Measured properties

Task: give the experimental result for HgTe (F-43m, zinc blende).
Answer: unit cell a = 6.461 Å

Task: give the experimental result for NbMn2 (P63/mmc, C14).
Answer: unit cell a = 4.872 Å, c = 7.975 Å

Task: give the experimental result for BaFe2As2 (orthorhombic, 5 K).
Answer: unit cell a = 5.616 Å, b = 5.571 Å, c = 12.943 Å

Q: What unit cell has been measured for Nb2TaSn (Pm-3n, polycrystal, beta-W type)?
A: a = 5.287 Å.